Measured properties

In the laboratory, KMg3(AlSi3O10)(OH)2 (phlogopite, perpendicular to cleavage, along c) shows a thermal conductivity of 0.67 W/(m K).
In the laboratory, Ni (smoothed by polynomial fit, 250 K) shows a thermal conductivity of 98 W/(m K).